As measured, V (arc-melted electro-refined sample) is found to have a superconducting temperature of 5.1 K.
Tl2Ba2Ca2Cu3O10 (I4/mmm, tetragonal, highest reported) was studied experimentally, and its superconducting temperature equals 125 K.